Values from experiment

As measured, Co2TiO4 (Fd-3m, ceramic, cubic spinel, slowly cooled from 1000 C) is found to have a unit cell of a = 8.45 Å.
As measured, K0.95(NH4)0.05NO3 (KNO3-II) is found to have a unit cell of a = 6.458 Å, b = 5.444 Å, c = 9.211 Å.
As measured, SrSnO3 (GdFeO3 type, Pbnm setting) is found to have a unit cell of a = 5.704 Å, b = 5.711 Å, c = 8.067 Å.
Na5Fe3F14 (α, monoclinic, 298 K) was studied experimentally, and its unit cell equals a = 12.72 Å.